Experimental results

In the laboratory, Fe2Al (A2/B2, approximate composition, for Fe) shows an activation energy of diffusion of 241 kJ/mol.
In the laboratory, SiO2 (quartz, for Na, 673 to 1273 K) shows an activation energy of diffusion of 102.4 kJ/mol.
In the laboratory, Sn (tetragonal, for Au, along c) shows an activation energy of diffusion of 46 kJ/mol.
According to lab measurements, Al2O3 (polycrystal, tritium, for H, 573 to 1473 K) has an activation energy of diffusion of 129 kJ/mol.